Reported measurements

formula & method & formation enthalpy [kJ/mol] \\
\hline
Th(OH)4 (298.15 K) & experiment & -1760 \\